Laboratory data

composition & method & unit cell \\
\hline
GdCo2B2 (I4/mmm, 298 K) & experiment & a = 3.571 Å \\
Fe9MnTi10H17 & experiment & a = 4.714 Å, b = 2.837 Å, c = 4.714 Å \\
BaF2 (powder) & experiment & a = 6.197 Å \\
BaFCl (P4/nmm, E0_1 type) & experiment & a = 4.39 Å, c = 7.23 Å \\
NiTe (imgreite, synthetic) & experiment & a = 3.96 Å, c = 5.38 Å \\
Cr0.9978Mo0.0022 (polycrystal, 0.4 wt% Mo, 293 K) & experiment & a = 2.886 Å \\
Tm9Fe10Ge10 & experiment & a = 5.386 Å, b = 13.306 Å, c = 13.916 Å \\
Na0.855K0.045Ba0.1Nb0.9Ti0.1O3 (ceramic, tetragonal, 298 K) & experiment & a = 3.927 Å, c = 3.964 Å \\
Cr(NH3)2(H2O)2(HP2O7)(H2O) (triclinic cell) & experiment & a = 7.127 Å, b = 8.39 Å, c = 9.619 Å \\
CaBa(CO3)2 (alstonite) & experiment & a = 5 Å, b = 8.79 Å, c = 6.12 Å \\
KAlSi3O8 (powder, adularia, potassium-exchanged, after hydrothermal oxygen exchange) & experiment & a = 8.604 Å, b = 13.002 Å, c = 7.193 Å \\
Mn7O13(H2O)5 (synthetic birnessite, hexagonal) & experiment & a = 2.84 Å, c = 7.27 Å \\
YBa2Cu3O7 (film, (001) film on YSZ-buffered r-cut sapphire) & experiment & c = 11.68 Å \\
Nd0.6Sr0.4Co0.8Mn0.2O3 (powder, orthorhombic GdFeO3-type perovskite, oxygen content 3-delta) & experiment & a = 5.368 Å, b = 5.416 Å, c = 7.592 Å \\
Ag0.70Tb3SiSe7 (hexagonal) & experiment & a = 10.362 Å, c = 5.93 Å \\
Zr (Im-3m, β (A2, cI2), 1135 K) & experiment & a = 3.609 Å \\